Experimental results

By experiment, one obtains for Rb2ZrSi2O7 a melting point of 1350 °C. Measurements on H2Te yield a melting point of -49 °C. By experiment, one obtains for Yb2SnSe4 (hexagonal, incongruent) a melting point of 880 °C. By experiment, one obtains for Os (P63/mmc, Mg type) a melting point of 3030 °C. Measurements on KLiSO4 yield a melting point of 716 °C. Measurements on BrF2Sb3F16 yield a melting point of 33.5 °C. By experiment, one obtains for TeBr2 a melting point of 210 °C. By experiment, one obtains for Cu (approximate value) a melting point of 1082 °C. By experiment, one obtains for La3BO6 (incongruent, nominal composition) a melting point of 1386 °C. By experiment, one obtains for LiH (under 27 mm Hg hydrogen dissociation pressure) a melting point of 680 °C. Measurements on BaZnF4 yield a melting point of 785 °C. Measurements on Ag7GeS5I yield a melting point of 907 °C.